Measured properties

Experiment gives PbTe (cubic, 300 K) an elastic constant C11 of 104 GPa. Experiment gives KH2PO4 (293 K) an elastic constant C11 of 71.4 GPa. Experiments find that KF (cubic, 295 K) has an elastic constant C11 of 64.9 GPa. Experiments find that TlCl (cubic, 298 K) has an elastic constant C11 of 40.3 GPa. Experiment gives C (Fd-3m, diamond, 149.3 K) an elastic constant C11 of 1085.5 GPa. Experiment gives Mg2SiO4 (forsterite) an elastic constant C11 of 328.5 GPa. Experiment gives Cu an elastic constant C11 of 166.1 GPa. Experiments find that SiO2 (α quartz, constant electric field, 298 K) has an elastic constant C11 of 86.05 GPa. Experiments find that Cd (P63/mmc, hcp) has an elastic constant C11 of 115.8 GPa. Experiments find that Ti0.615V0.385 (β) has an elastic constant C11 of 148.96 GPa. Experiment gives AgBr (Fm-3m, rock salt) an elastic constant C11 of 56.2 GPa. Experiments find that RbBr (220 K) has an elastic constant C11 of 33.69 GPa. Experiment gives BeO (P63mc, bromellite) an elastic constant C11 of 470 GPa. Experiment gives HgTe (300 K) an elastic constant C11 of 54.1 GPa. Experiment gives LiF (Fm-3m, NaCl type, adiabatic, 298 K) an elastic constant C11 of 113.97 GPa. Experiment gives HgTe (F-43m, zincblende, 300 K) an elastic constant C11 of 50.8 GPa. Experiments find that SmAlO3 (orthorhombic perovskite, orthorhombic axes, Pbnm setting) has an elastic constant C11 of 403 GPa. Experiments find that Bi2Mn4O10 (mullite-type, 298 K) has an elastic constant C11 of 160 GPa. Experiments find that GaSb (F-43m, cubic ZnS structure) has an elastic constant C11 of 88.4 GPa. Experiment gives SiC (cubic) an elastic constant C11 of 390 GPa. Experiment gives Cu an elastic constant C11 of 165.7 GPa. Experiments find that RbBr has an elastic constant C11 of 31.5 GPa. Experiments find that Cu (cubic) has an elastic constant C11 of 166.1 GPa. Experiments find that Al2O3 (R-3c, α (sapphire)) has an elastic constant C11 of 496 GPa. Experiment gives PbS an elastic constant C11 of 139 GPa. Experiment gives Be (hexagonal, 293 K) an elastic constant C11 of 292.3 GPa. Experiment gives W (cubic, 1473 K) an elastic constant C11 of 460.46 GPa. Experiments find that Nb (Im-3m, bcc) has an elastic constant C11 of 245 GPa. Experiments find that Fe0.92O (wüstite, 298 K) has an elastic constant C11 of 245.7 GPa. Experiments find that Pb (fcc, 298 K) has an elastic constant C11 of 48.3 GPa. Experiments find that SiO2 (Fd-3, dodecasil-3C) has an elastic constant C11 of 55 GPa. Experiment gives RbI (300 K) an elastic constant C11 of 25.6 GPa.